Experimental results

compound, source, refractive index
"MnF2 (P42/mnm, at 589 nm, rutile, greatest principal value)", experimental, 1.501
"CsGa(SO4)2(H2O)12 (at 656 nm, alum, relative to air, 290 to 295 K)", experimental, 1.4624
"Mg3Si2O5(OH)4 (at 589 nm, chrysotile, single listed index)", experimental, 1.55
"CaCO3 (at 397 nm, aragonite, middle principal value)", experimental, 1.7051
"Ba0.3Sr0.7TiO3 (film, at 600 nm, 298 K)", experimental, 2.42
CsI (at 589.3 nm), experimental, 1.7869
"LiIO3 (at 457.9 nm, in the basal plane, 298 K)", experimental, 1.9186
"K3MoOS3Cl (at 1320 nm, orthorhombic, least principal value)", experimental, 1.815